Measured properties

## Eu2Ti2O7 (Fd-3m)
Experimental results
unit cell: a = 10.2 Å

## AmF4 (monoclinic)
Experimental results
unit cell: a = 12.49 Å

## Bi2MoO6 (γ)
Experimental results
unit cell: a = 5.5 Å, b = 16.21 Å, c = 5.49 Å

## (ZrO2)0.97(Y2O3)0.03 (powder, tetragonal, annealed at 1400 °C)
Experimental results
unit cell: a = 3.61 Å, c = 5.17 Å

## Bi0.6667Cu3Ti4O12 (Im-3, nominal composition)
Experimental results
unit cell: a = 7.41 Å

## (N2H5)2(N2H6)2P6O18 (triclinic cell)
Experimental results
unit cell: a = 8.18 Å, b = 7.93 Å, c = 8.46 Å

## HCl (α, face-centred orthorhombic, deuterated (DCl), 92.4 K)
Experimental results
unit cell: a = 5.08 Å, b = 5.41 Å, c = 5.83 Å

## TaFeTe4 (α, after heating to 450 °C, coexisting with β phase)
Experimental results
unit cell: b = 3.67 Å

## Co1.9V1.1O4 (Fd-3m, spinel)
Experimental results
unit cell: a = 8.38 Å

## TiN (Fm-3m, NaCl type)
Experimental results
unit cell: a = 4.23 Å

## Ce2O3 (P-3m1, D5_2 type)
Experimental results
unit cell: a = 3.9 Å, c = 6.05 Å

## MgCl2 (R-3m, chloromagnesite, 298 K)
Experimental results
unit cell: a = 3.63 Å, c = 17.8 Å

## Sr(Mg0.33Sb0.67)O3 ((NH4)3FeF6 type ordered perovskite)
Experimental results
unit cell: a = 7.96 Å

## Cu2SrGeSe4 (orthorhombic)
Experimental results
unit cell: a = 10.81 Å, b = 10.73 Å, c = 6.54 Å

## Li3B11O18 (P21/a setting)
Experimental results
unit cell: a = 9.77 Å, b = 7.85 Å, c = 17.9 Å

## La1.85Sr0.15Cu0.98Zn0.02O4 (powder)
Experimental results
unit cell: a = 3.79 Å, c = 13.25 Å

## Te (P3121, α (trigonal), average of four determinations, 298 K)
Experimental results
unit cell: a = 4.46 Å, c = 5.93 Å

## Na2MgAlF7 (weberite)
Experimental results
unit cell: a = 7.3 Å, c = 7.06 Å

## TiN (film, deposited at 420 C on steel)
Experimental results
unit cell: a = 4.24 Å

## AcH2 (fcc)
Experimental results
unit cell: a = 5.67 Å

## NpOS (tetragonal)
Experimental results
unit cell: a = 3.83 Å, c = 6.65 Å

## CsFeF3 (Pm-3m, 3C perovskite)
Experimental results
unit cell: a = 4.28 Å

## Dy2O2S (P-3m1, La2O3 type)
Experimental results
unit cell: a = 3.8 Å, c = 6.6 Å

## TmSe0.6Te0.4
Experimental results
unit cell: a = 6.02 Å